- KF (tightly bound (Frenkel) exciton): exciton binding energy (measured) 0.9 eV
- KI (from Wannier series, n=1 and 2 lines): exciton binding energy (measured) 0.45 eV
- Kr (solid, ground state, gap minus first absorption peak): exciton binding energy (measured) 1.5 eV
- Si3N4 (Fd-3m, γ, spinel, approximate): exciton binding energy (measured) 0.65 eV
- Kr (solid, Frenkel exciton ground state): exciton binding energy (measured) 1.5 eV